Values from experiment

Ti (293 K) | lab-measured | Young's modulus 111 GPa
Mg2Al4Si5O18 (ceramic, cordierite, high-density grade, zero open porosity) | lab-measured | Young's modulus 118 GPa
Al (polycrystal, pipe material, 294 K) | lab-measured | Young's modulus 72.4 GPa
ZrO2 (polycrystal, monoclinic, 298 K) | lab-measured | Young's modulus 244.2 GPa